- Ta (average of many determinations): work function (lab-measured) 4.1 eV
- ZnO ((000-1) face, O-terminated, in UHV): work function (lab-measured) 4.95 eV
- Bi (mean of literature values): work function (lab-measured) 4.17 eV
- Cu (mean of several measurements): work function (lab-measured) 4.47 eV
- Cu (polycrystal, preferred literature value): work function (lab-measured) 4.55 eV
- Ir ((100) face, clean (5x1) reconstructed surface): work function (lab-measured) 5.1 eV
- V2O5 (film): work function (lab-measured) 7 eV
- Mo: work function (lab-measured) 4.49 eV